When Pb(Mg0.2233Nb0.4467Ti0.33)O3 is measured, the piezoelectric coefficient d31 is -1330 pC/N.

When PbZn0.3033Nb0.6067Ti0.09O3 ((100) plate, DC poled along thickness) is measured, the piezoelectric coefficient d31 is -2100 pC/N.

Researchers measured Pb0.99Mo0.01Zr0.52Ti0.47O3 (ceramic, sintered in oxygen, poled at 4 MV/m) and found that its piezoelectric coefficient d31 is -52 pC/N.

Researchers measured LiNbO3 and found that its piezoelectric coefficient d31 is -0.8 pC/N.